Table 8. Band gap of some solids
Material	Eg (eV)
Pd4Se	0
Li2BaSnSe4	2.18